Researchers measured NiCl2 (layered hexagonal) and found that its Néel temperature is 50 K.
When MnO2 (P42/mnm, rutile (β)) is measured, the Néel temperature is 91.9 K.
Researchers measured K2NiF4 and found that its Néel temperature is 98.7 K.
Researchers measured MnGeO3 (Pbca, powder, orthopyroxene) and found that its Néel temperature is 10.8 K.
When CrSe1.20 is measured, the Néel temperature is 83 K.
When Ce2PdGa12 (P4/nbm) is measured, the Néel temperature is 11 K.
Researchers measured Ce2Sn5 and found that its Néel temperature is 3 K.
When CoF2 (P42/mnm, rutile) is measured, the Néel temperature is 37 K.
Researchers measured Cr0.981Al0.019 and found that its Néel temperature is 310 K.
When FeCl2 (rhombohedral, approximate) is measured, the Néel temperature is 24 K.
When Sm0.5Ca0.5MnO3 (perovskite, charge/orbital ordering at 270 K) is measured, the Néel temperature is 170 K.
When BaMnF4 (Cmc21, approximate) is measured, the Néel temperature is 25 K.
Researchers measured LaCrO3 (orthorhombic distorted perovskite) and found that its Néel temperature is 291 K.
Researchers measured La2LiRuO6 (P21/c, double perovskite) and found that its Néel temperature is 24 K.
Researchers measured Ho0.8Lu0.2B12 (at 100 Oe) and found that its Néel temperature is 5.75 K.
Researchers measured CsO2 (probably antiferromagnetic) and found that its Néel temperature is 9.6 K.